Measured properties

Researchers measured Ag (printed as specific gravity) and found that its density is 10.53 g/cm³.
Researchers measured SrAl3(PO4)(SO4)(OH)6 (R-3m, svanbergite, X-ray density) and found that its density is 3.29 g/cm³.
Researchers measured Zn4(Si2O7)(OH)2(H2O) (hemimorphite, specific gravity of mineral) and found that its density is 3.5 g/cm³.
When PuOBr (tetragonal) is measured, the density is 9.08 g/cm³.
Researchers measured (CdSO4)3(H2O)8 (293 K) and found that its density is 3.09 g/cm³.
When NaAlSi2O6 (jadeite, natural gem, from specific gravity) is measured, the density is 3.34 g/cm³.
Researchers measured ThO2 (Fm-3m, fluorite, 298 K) and found that its density is 10.012 g/cm³.
When BaTiO3 (cubic, 423 K) is measured, the density is 6.035 g/cm³.
When KCN (Fm-3m, NaCl structure) is measured, the density is 1.548 g/cm³.
When Al2Si4O10(OH)2 (P-1, pyrophyllite, from X-ray cell) is measured, the density is 2.814 g/cm³.
When Cu5FeS6 (idaite, hexagonal) is measured, the density is 4.2 g/cm³.
Researchers measured SnO2 (P42/mnm, tetragonal) and found that its density is 7 g/cm³.
Researchers measured Ta (Im-3m, bcc, 293 K) and found that its density is 16.64 g/cm³.
When Fe (specific gravity 60/60 F, 289 K) is measured, the density is 7.86 g/cm³.
Researchers measured CeO2 (cerianite, 299 K) and found that its density is 7.216 g/cm³.
Researchers measured EuEr2S4 (I-43d, Th3P4 type) and found that its density is 6.84 g/cm³.
When Ca3Fe4(AsO4)4(OH)4(H2O)4 (arseniosiderite) is measured, the density is 3.6 g/cm³.
Researchers measured Ca3Fe2(SiO4)3 (Ia-3d, andradite (garnet)) and found that its density is 3.836 g/cm³.
Researchers measured Os2Si3 (tetragonal) and found that its density is 11.12 g/cm³.
Researchers measured Pb6Bi2S9 (heyrovskyite, calculated from X-ray cell) and found that its density is 7.18 g/cm³.
Researchers measured PrCl3(H2O)7 and found that its density is 2.28 g/cm³.
Researchers measured Ca5(PO4)3F (P63/m, apatite) and found that its density is 3.3 g/cm³.
Researchers measured HgS (α, red hexagonal) and found that its density is 8.1 g/cm³.
Researchers measured SrAl(OH)F4(H2O) (tikhonenkovite) and found that its density is 3.26 g/cm³.